## HgS (cinnabar, α)
Measured results
band gap: 2.0 eV